Laboratory data

Experiment gives GaAs (at 10600 nm, cubic (-43m)) a refractive index of 3.3.
Experiments find that Sr0.75Ba0.25Nb2O6 (at 630 nm, in the basal plane) has a refractive index of 2.31.
Experiments find that Ag2(CO3)(NH3)4(H2O) (at 589 nm, orthorhombic, middle principal value) has a refractive index of 1.66.
Experiment gives CaSO4(H2O)0.5 (at 589 nm, hemihydrate, approximate, averaged over directions) a refractive index of 1.57.
Experiment gives CeO2 (at 550 nm) a refractive index of 2.18.
Experiments find that CaCO3 (R-3c, at 771.1 nm, calcite, relative to air, in the basal plane) has a refractive index of 1.6497.
Experiment gives NaCl (at 185 nm) a refractive index of 1.893.
Experiment gives YAlO3 (doped with 1 at.% Nd, along a, 298 K) a refractive index of 1.929.
Experiments find that NH4HF2 (at 589 nm, orthorhombic, anisotropic crystal) has a refractive index of 1.39.
Experiment gives Ba0.77Ca0.23TiO3 (at 514 nm, perovskite, in the basal plane, 298 K) a refractive index of 2.47.
Experiments find that SrTiO3 (at 589.3 nm) has a refractive index of 2.408.
Experiments find that PbCO3 (at 589 nm, orthorhombic, middle principal value, 298 K) has a refractive index of 2.076.
Experiment gives PbO (at 589 nm, litharge, in the basal plane) a refractive index of 2.665.
Experiment gives LiAlSiO4 (at 589 nm, hexagonal scalenohedral, along c) a refractive index of 1.587.
Experiment gives LiI(H2O)3 (P63/mmc, at 550 nm, hexagonal (H4_18), in the basal plane) a refractive index of 1.655.
Experiment gives AlN (P63mc, at 555 nm, wurtzite, 300 K) a refractive index of 2.1.
Experiment gives Rb2Cr2O7 (at 589 nm, middle principal value) a refractive index of 1.74.
Experiment gives AlP (F-43m, at 520 nm, zincblende, near band-gap wavelength) a refractive index of 3.
Experiments find that CdSe (at 1150 nm, in the basal plane) has a refractive index of 2.52.
Experiments find that UO4(H2O)4 (at 589 nm, middle principal value) has a refractive index of 1.579.
Experiments find that TaSi2 (P6222, at 1549.8 nm, C40, in the basal plane) has a refractive index of 2.468.
Experiments find that Cs4Ce3(SO4)8(H2O)15 (least principal value) has a refractive index of 1.59.
Experiment gives Si3N4 (amorphous, film, at 365 nm) a refractive index of 2.11.
Experiment gives SrSO4 (at 656 nm, celestine, greatest principal value, 293 K) a refractive index of 1.6284.
Experiment gives AlP (near the band gap wavelength) a refractive index of 3.03.
Experiments find that BaTiO3 (at 632.8 nm, perovskite, 408 to 433 K) has a refractive index of 2.4.
Experiments find that KCo(NH3)2(NO2)4 (middle principal value) has a refractive index of 1.715.
Experiment gives Rb (at 640.9 nm) a refractive index of 0.14.
Experiment gives SiO2 (amorphous, at 1000 nm, fused quartz) a refractive index of 1.45.
Experiments find that CeO2 (film, at 2000 nm) has a refractive index of 1.91.
Experiments find that CaHPO4 (at 589 nm, least principal value) has a refractive index of 1.587.
Experiment gives GaSb (F-43m, at 1700 nm, zincblende, approximate, near band-gap wavelength) a refractive index of 4.